Measured properties

[experimental] Pd0.998Fe0.002: magnetic order = ferromagnetic
[experimental] MnWO4 (commensurate AF1 ground state): magnetic order = antiferromagnetic
[experimental] GdCu3Fe4O12 (perovskite): magnetic order = antiferromagnetic
[experimental] La0.65Ca0.3K0.05MnO3 (Pnma, polycrystal, orthorhombic perovskite): magnetic order = ferromagnetic
[experimental] CrTe2 (monolayer, on bilayer graphene): magnetic order = ferromagnetic
[experimental] CoO (rock-salt, type II fcc order): magnetic order = antiferromagnetic
[experimental] V5S8 (powder): magnetic order = antiferromagnetic
[experimental] PtMnSb: magnetic order = ferromagnetic
[experimental] FeRh (Pm-3m, CsCl-type, below about 350 K; ferromagnetic above): magnetic order = antiferromagnetic
[experimental] EuMnBi2: magnetic order = antiferromagnetic
[experimental] Mn2Sb0.7As0.3 (powder, ferrimagnetic at 150 C, 298 K): magnetic order = antiferromagnetic
[experimental] FeO(OH) (delta): magnetic order = ferrimagnetic
[experimental] MnO2 (pyrolusite): magnetic order = antiferromagnetic
[experimental] FeCl2(H2O)4: magnetic order = antiferromagnetic
[experimental] V2S3: magnetic order = antiferromagnetic
[experimental] (Pd0.9965Fe0.0035)0.99Mn0.01: magnetic order = ferromagnetic